{"formula": "NdOFeAs", "source": "measured", "Néel temperature [K]": 141}
{"formula": "MnTe2", "source": "measured", "Néel temperature [K]": 87.2}
{"formula": "LaFeAsO", "source": "measured", "Néel temperature [K]": 140}
{"formula": "ErBa2Cu3O7 (slightly oxygen deficient)", "source": "measured", "Néel temperature [K]": 0.5}
{"formula": "SmBa2Cu3O7 (ordering of rare-earth moments)", "source": "measured", "Néel temperature [K]": 0.61}
{"formula": "CrSb", "source": "measured", "Néel temperature [K]": 718}
{"formula": "Nd (dhcp, ordering on cubic sites; approximate; Nd grains in as-cast Nd-Fe alloy)", "source": "measured", "Néel temperature [K]": 7}
{"formula": "Sr2MnWO6 (P21/c, double perovskite)", "source": "measured", "Néel temperature [K]": 14}
{"formula": "Ca3Co1.8Bi0.2O6 (R-3c, polycrystal, rhombohedral, onset of partially disordered antiferromagnetic state)", "source": "measured", "Néel temperature [K]": 22}
{"formula": "ZnFe2O4 (Fd-3m, spinel, approximate)", "source": "measured", "Néel temperature [K]": 9}
{"formula": "TmCo2Si2", "source": "measured", "Néel temperature [K]": 3}
{"formula": "Tm (upper limit of longitudinal-wave order)", "source": "measured", "Néel temperature [K]": 56}
{"formula": "KFeF4", "source": "measured", "Néel temperature [K]": 141.4}
{"formula": "ErBa2Cu3O7 (orthorhombic)", "source": "measured", "Néel temperature [K]": 0.62}
{"formula": "CrAs (helical magnetic order, approximate value)", "source": "measured", "Néel temperature [K]": 270}
{"formula": "FeTe (first-order-like, coincides with structural transition)", "source": "measured", "Néel temperature [K]": 70}